Experiments find that PSBr3 (Pa-3, cubic, calculated from lattice constant) has a density of 2.99 g/cm³.
Experiment gives MgCO3 (magnesite, given as specific gravity) a density of 3.037 g/cm³.
Experiments find that InP (F-43m, zincblende, 1223 K) has a density of 4.645 g/cm³.
Experiment gives CaCl2 (specific gravity) a density of 2.205 g/cm³.
Experiment gives Pb0.851Tl0.149 (296 K) a density of 11.392 g/cm³.
Experiments find that ZnSb (orthorhombic, specific gravity) has a density of 6.384 g/cm³.
Experiment gives SrCO3 (strontianite, natural, 0.5 wt% BaO, 0.3 wt% CaO) a density of 3.68 g/cm³.
Experiments find that Tm (293 K) has a density of 9.29 g/cm³.
Experiments find that Hg (R-3m, solid below melting point, calculated from X-ray cell) has a density of 14.4 g/cm³.
Experiment gives BaB6 (cubic, 289 K) a density of 4.36 g/cm³.
Experiments find that RbAl(SO4)2(H2O)12 (alum) has a density of 1.89 g/cm³.
Experiment gives Se (hexagonal (metallic)) a density of 4.79 g/cm³.